Laboratory data

As measured, Se (orthorhombic (Se7 rings)) is found to have a band gap of 1.9 eV.

SiC (P63mc, 6H, exciton energy gap, exciton binding energy not added, 4.2 K) was studied experimentally, and its band gap equals 3.02 eV.